compound & method & unit cell \\
\hline
NaSi7O13(OH)3 (dehydrated magadiite, monoclinic, natural, vacuum dried) & experiment & a = 7.3 Å, b = 7.3 Å, c = 13.73 Å \\
K3NiF6 (cubic) & experiment & a = 8.44 Å \\
CdSn(OH)6 (cubic) & experiment & a = 8.019 Å \\
HgGaInS4 (hexagonal) & experiment & a = 3.9 Å, c = 31.4 Å \\
TiTe2 (octahedral) & experiment & a = 3.766 Å, c = 6.491 Å \\
NiVO3 (triclinic distorted corundum) & experiment & a = 4.935 Å, b = 5.377 Å, c = 4.903 Å \\
YbPO4 (I41/amd, xenotime) & experiment & a = 6.808 Å, c = 5.964 Å \\
ThPtAl (P-62m, Fe2P type, along c) & experiment & c = 4.154 Å \\
FeO (fcc lattice) & experiment & a = 4.31 Å \\
SrSnO3 (perovskite, distorted perovskite, multiple cell) & experiment & a = 8.07 Å, b = 8.07 Å, c = 8.07 Å \\
P4W8O32 & experiment & a = 5.285 Å, b = 6.569 Å, c = 17.351 Å \\
TlAsS2 (lorandite) & experiment & a = 12.28 Å, b = 11.3 Å, c = 6.101 Å \\
Os2Si3 (Ru2Si3 type, orthorhombic, 300 K) & experiment & a = 11.124 Å, b = 8.932 Å, c = 5.57 Å \\
MnPt3 (cP4) & experiment & a = 3.9 Å \\
CaTiO3 (orthorhombic, experimental value in parentheses beside LDA result) & experiment & a = 5.38 Å, b = 5.44 Å, c = 7.64 Å \\
SmTaO4 (monoclinic) & experiment & b = 11.063 Å \\